VSi2 (film, approximate, thin film) was studied experimentally, and its resistivity equals 50 μΩ cm.
As measured, TiSi2 (Fddd, C54) is found to have a resistivity of 14 μΩ cm.
Hf (293 K) was studied experimentally, and its resistivity equals 35 μΩ cm.
As measured, Hg (polycrystal, rhombohedral, 200 K) is found to have a resistivity of 18.08 μΩ cm.
Fe (bulk metal, 273 K) was studied experimentally, and its resistivity equals 8.6 μΩ cm.
As measured, Pt (polycrystal, 573.2 K) is found to have a resistivity of 21 μΩ cm.
C (graphite, in the basal plane, 293 K) was studied experimentally, and its resistivity equals 50 μΩ cm.
Cd (291 K) was studied experimentally, and its resistivity equals 7.57 μΩ cm.
K (polycrystal, 298 K) was studied experimentally, and its resistivity equals 7.39 μΩ cm.
As measured, Cu0.157Pd0.843 (273 K) is found to have a resistivity of 28.9 μΩ cm.
Ba (polycrystal, 600 K) was studied experimentally, and its resistivity equals 98.2 μΩ cm.
Ru (hexagonal, along c, 298 K) was studied experimentally, and its resistivity equals 5.7 μΩ cm.
As measured, LaS (Fm-3m, NaCl type) is found to have a resistivity of 30 μΩ cm.
Cu0.9933Sn0.0067 (polycrystal, 1.25 wt% Sn) was studied experimentally, and its resistivity equals 3.6 μΩ cm.
As measured, Pt0.823Ru0.177 is found to have a resistivity of 43 μΩ cm.
As measured, Cu0.5082Au0.4918 (300 K) is found to have a resistivity of 14.14 μΩ cm.
As measured, Cu0.903Zn0.097 (90 wt% Cu, 350 K) is found to have a resistivity of 4.25 μΩ cm.
As measured, Au (fcc) is found to have a resistivity of 2.22 μΩ cm.
Fe79B16Si5 (amorphous, metallic glass) was studied experimentally, and its resistivity equals 125 μΩ cm.
As measured, VNb3S6 (layered crystal, 298 K) is found to have a resistivity of 300 μΩ cm.
As measured, Be (hcp) is found to have a resistivity of 3.3 μΩ cm.
As measured, Cr (298 K) is found to have a resistivity of 13.1 μΩ cm.
As measured, Tl (433 K) is found to have a resistivity of 27.3 μΩ cm.
As measured, Fe (electromagnetic soft iron) is found to have a resistivity of 10 μΩ cm.